Values from experiment

- Na3PO4(H2O)12: melting point (measured) 70 °C
- Li2HgSnSe4 (congruent): melting point (measured) 665 °C
- Nb (bcc): melting point (measured) 2470 °C
- Gd2O3: melting point (measured) 2340 °C
- As2Te3 (monoclinic): melting point (measured) 375 °C
- (PNCl2)7: melting point (measured) -18 °C
- Ca12Al14O33 (cubic, incongruent, in dry atmosphere): melting point (measured) 1374 °C
- K2Pb(WO4)2: melting point (measured) 840 °C